Values from experiment

- V2O5 (E parallel to b, along b): optical gap (measured) 2.19 eV
- Si (low temperature): optical gap (measured) 1.21 eV
- ZnO (P63mc, film, wurtzite, highest Ga doping, Burstein-Moss shifted, transmittance, 298 K): optical gap (measured) 3.33 eV
- NiPSe3: optical gap (measured) 1.2 eV
- PbBi2O6 (diffuse reflectance): optical gap (measured) 1.92 eV
- PtS (298 K): optical gap (measured) 0.8 eV
- Si (amorphous, film, hydrogenated a-Si:H, P-doped, glow-discharge deposited): optical gap (measured) 1.7 eV
- ZrS2 (P-3m1, C6 (CdI2 type), 298 K): optical gap (measured) 1.7 eV
- BaSr2TeO6 (powder, doped with Dy3+, x = 0.08, diffuse reflectance Tauc plot): optical gap (measured) 5.17 eV
- SnS (film, herzenbergite, orthorhombic, indirect, annealed evaporated film, optical absorption): optical gap (measured) 1.4 eV
- Mg0.1Zn0.9O (film, optical transmittance derivative): optical gap (measured) 3.47 eV
- In2O3 (film, direct allowed, 74.3 nm thick, O2 pressure 5E-5 mbar, annealed at 400 C, Tauc plot): optical gap (measured) 3.58 eV
- As2S3 (amorphous, Tauc plot, 295 K): optical gap (measured) 2.41 eV
- SnO2 (film, sputtered in 2% O2/Ar, Tauc plot): optical gap (measured) 3.8 eV
- SnO2 (P42/mnm, film, rutile, undoped, chemical bath deposited, annealed 500 °C): optical gap (measured) 3.63 eV
- MoO3 (Pnma, orthorhombic layer structure, Pbnm, E perpendicular to c, from absorption coefficient squared vs photon energy, optical absorption, in the basal plane, 298 K): optical gap (measured) 2.96 eV
- Ba0.6Sr0.4TiO3 (film, Mn-doped): optical gap (measured) 3.48 eV
- Si0.943H0.057 (amorphous, film, a-Si:H, 5.7% H, LPCVD at 420 C, Tauc plot): optical gap (measured) 1.58 eV
- CdTe (300 K): optical gap (measured) 1.49 eV
- B (amorphous, film, approximate onset of absorption, 0.37 um film on fused silica, optical absorption): optical gap (measured) 1.32 eV
- Pb2FeNbO6 (powder, cubic, diffuse reflectance): optical gap (measured) 1.92 eV
- WO3 (δ, slightly reduced WO3-x, x < 0.001, quasi-metallic phase): optical gap (measured) 2.77 eV
- NiO (film, NiOx film, r.f. sputtered at 50 °C, as-deposited, Tauc plot): optical gap (measured) 3.82 eV
- NdVO4 (P21/c, monazite, metastable, recovered after decompression from 12 GPa, optical absorption, 298 K): optical gap (measured) 3.26 eV